Researchers measured Cd6V2Se5O21 (monoclinic) and found that its monoclinic angle β is 93.95 °.

When AlVO4(H2O)3 (steigerite) is measured, the monoclinic angle β is 110.16 °.

When Zr(HPO4)2(H2O) (α-ZrP) is measured, the monoclinic angle β is 111.5 °.

When TaON is measured, the monoclinic angle β is 99.64 °.

When La(OH)2I(H2O) is measured, the monoclinic angle β is 108.45 °.

Researchers measured Pb3(TeO3)2Br2 (monoclinic) and found that its monoclinic angle β is 104.05 °.

When CoSiO3 (clinopyroxene) is measured, the monoclinic angle β is 108.45 °.

When Nb2O5 (H, I-monoclinic) is measured, the monoclinic angle β is 120 °.